Laboratory data

As measured, (Ca0.89Eu0.01Mn0.1)4Si2O7F2 (powder, monoclinic) is found to have a unit cell of a = 7.546 Å, b = 10.553 Å, c = 10.938 Å.

Mn0.774Ga0.226 (fcc, quenched from 850 °C, 298 K) was studied experimentally, and its unit cell equals a = 3.75 Å.

Ti0.5Al0.5N (Fm-3m, film, B1 NaCl type, approximate composition) was studied experimentally, and its unit cell equals a = 4.157 Å.

Sn17Zn7P22I8 (Pm-3n, type I clathrate) was studied experimentally, and its unit cell equals a = 10.842 Å.

As measured, BiLi (P4/mmm, α, L1_0 (AuCu type)) is found to have a unit cell of a = 4.75 Å, c = 4.25 Å.

As measured, CuAl2 (θ (tetragonal)) is found to have a unit cell of a = 6.06 Å, c = 4.87 Å.

As measured, BaBi3Ti2NbO12 (tetragonal perovskite-type subcell) is found to have a unit cell of a = 3.87 Å.

K3Li2Ta5O15 (orthorhombic tungsten bronze, 298 K) was studied experimentally, and its unit cell equals a = 17.78 Å, b = 17.83 Å, c = 3.931 Å.

NdMnO3 (orthorhombic) was studied experimentally, and its unit cell equals a = 5.414 Å.

CsH2PO4 (III (paraelectric, monoclinic), P21/m cell, Z=2, 298 K) was studied experimentally, and its unit cell equals a = 7.901 Å, b = 6.369 Å, c = 4.873 Å.

As measured, Zn17Sc3 (1/1 cubic approximant) is found to have a unit cell of a = 13.854 Å.

As measured, K4CdCl6 (R-3c, K4CdCl6 type) is found to have a unit cell of a = 12.105 Å, c = 14.909 Å.